Band gap
- PrTi2Al20: 0 eV
- ThNi2Al3: 0 eV